Laboratory data

Q: What unit cell has been measured for MnS (γ, hP4)?
A: a = 4 Å.

Q: What unit cell has been measured for Ga2P6O18?
A: a = 8.293 Å, b = 15.196 Å, c = 6.188 Å.

Task: give the experimental result for Y2ReC2 (powder).
Answer: unit cell a = 6.557 Å, b = 5.095 Å, c = 9.844 Å

Task: give the experimental result for Mg(OH)2 (brucite).
Answer: unit cell a = 3.14 Å